Experimental results

| compound | refractive index, measured |
|---|---|
| CaCO3 (powder, ground filler pigment, single average value) | 1.59 |
| CsIn(SO4)2(H2O)12 (at 656.3 nm, alum) | 1.4628 |
| K3Fe(CN)6 (at 589 nm, monoclinic, middle principal value, 298 K) | 1.569 |
| K2ZrSi2O7 (C2/m, at 589 nm, khibinskite, natural mineral, middle principal value) | 1.715 |